{"formula": "Ga (orthorhombic)", "source": "measured", "unit cell": "a = 4.52 Å, b = 7.66 Å, c = 4.53 Å"}
{"formula": "Sn (body-centred tetragonal, 293 K)", "source": "measured", "unit cell": "a = 5.83 Å, c = 3.18 Å"}
{"formula": "Al9Mn3Si (P63/mmc, E9c, Al10Mn3 type)", "source": "measured", "unit cell": "c = 7.72 Å"}
{"formula": "Sc6Co16Si7 (Fm-3m, Mg6Cu16Si7 type)", "source": "measured", "unit cell": "a = 11.44 Å"}